Li₂BaSiSe₄ is characterized by a band gap of approximately 2.47 eV. Pentaniobium trisilicide is a metal ($E_g$ = 0 eV).